Laboratory data

Measurements on SiO2 (at 546 nm, quartz, in the basal plane, 473 K) yield a refractive index of 1.5454.
Measurements on Al2O3 (sapphire, nominal value for 0.25-6 um passband) yield a refractive index of 1.7.
By experiment, one obtains for AgNO3 (at 589 nm) a refractive index of 1.74.
By experiment, one obtains for TiO2 (film, at 800 nm, substrate at 250 C) a refractive index of 2.26.
Measurements on Al2O3 (R-3c, corundum, electronic long-wavelength limit, extrapolated from dispersion, in the basal plane) yield a refractive index of 1.7555.
Measurements on Al2SiO5 (at 589 nm, sillimanite, least principal value) yield a refractive index of 1.659.
Measurements on PbS (n_infinity, electronic long-wavelength limit) yield a refractive index of 4.1.
Measurements on CaF2 (average value) yield a refractive index of 1.4.
Measurements on Ca3Mg(SiO4)2 (at 589 nm, merwinite, greatest principal value) yield a refractive index of 1.718.
By experiment, one obtains for KAlSi3O8 (at 589 nm, microcline, middle principal value) a refractive index of 1.5223.
By experiment, one obtains for TlBr (at 750 nm) a refractive index of 2.3.
Measurements on BaSn0.77Ti0.23Si3O9 (P-6c2, at 589 nm, pabstite, natural, along c) yield a refractive index of 1.674.